Some typical values of the band gap are 1.17 eV for Hg2GeSe4 and 1.4 eV for mercury thiochromite.